- Ir (fcc): melting point (experimental) 2720 K